Reported measurements

Experiments find that SnSe2 (n-type) has an electron affinity of 5.2 eV. Experiments find that C (monolayer, graphene, monolayer graphene, nominal value) has an electron affinity of 4.6 eV. Experiments find that MoO3 has an electron affinity of 6.4 eV. Experiment gives C (Fd-3m, (111) face, diamond) an electron affinity of -0.7 eV.